Laboratory data

formula & method & density [g/cm³] \\
\hline
MgAl2(PO4)2(OH)2 (P21/c, lazulite, from X-ray cell) & experiment & 3.09 \\
Cd (200 K) & experiment & 8.7248 \\
U0.8Pu0.2O2 & experiment & 11.08 \\
Y (hcp) & experiment & 4.472 \\
WTe2 & experiment & 9.43 \\
Ag2Te (cubic, form I, 1098 K) & experiment & 7.702 \\
NdCoO3 (perovskite, from unit-cell volume) & experiment & 7.738 \\
Cu5ErS4 (hexagonal Cu5RTe4 type) & experiment & 5.62 \\
Pb4AgSb4S10 (zoubekite, calculated from X-ray cell) & experiment & 5.21 \\
Cl2 (orthorhombic, 0 K) & experiment & 2.2 \\
SrFe12O19 (M-type hexagonal ferrite) & experiment & 5.11 \\
Pt3O4 (cubic) & experiment & 12.3 \\